Experiment gives Nb (bcc) a superconducting temperature of 9.4 K.
Experiment gives Be (approximate, crystalline) a superconducting temperature of 0.03 K.
Experiment gives Mo3Ir a superconducting temperature of 8.1 K.
Experiments find that Nb3Al (zero field) has a superconducting temperature of 19 K.
Experiment gives RuBe13 (D2_3) a superconducting temperature of 1.3 K.
Experiment gives Y2O2Bi (I4/mmm, polycrystal, ThCr2Si2 type, post-oxidized, excess O incorporated, c/a 3.423) a superconducting temperature of 2.1 K.
Experiment gives Sm0.33Eu0.33Gd0.33Ba2Cu3O7 (RE123, onset, melt-grown in 0.1% O2, oxygen-annealed, contains some 211 particles, oxygen content nominal) a superconducting temperature of 93 K.
Experiment gives AuBa2Ca3Cu4O11 (orthorhombic) a superconducting temperature of 99 K.
Experiment gives Tl2Ba2CuO6 a superconducting temperature of 92 K.
Experiment gives Hg (solid, isotope mixture, mean atomic mass 203.4) a superconducting temperature of 4.1 K.
Experiments find that Zr75Rh25 (amorphous, melt-quenched metallic glass) has a superconducting temperature of 4.5 K.
Experiments find that Ca0.83La0.17Fe2(As0.94P0.06)2 (zero resistivity; onset at 48 K) has a superconducting temperature of 45 K.
Experiment gives Zr4Sn (Pm-3n, Cr3Si type) a superconducting temperature of 0.85 K.
Experiment gives ThRh4B4 a superconducting temperature of 4.5 K.
Experiments find that HgBa2CaCu2O6 (film, Hg-1212, approximate, c-axis epitaxial on (100) SrTiO3) has a superconducting temperature of 120 K.
Experiment gives SmBa2Cu3O7 (ceramic, oxygenated, quenched into liquid nitrogen, oxygen content nominal) a superconducting temperature of 92 K.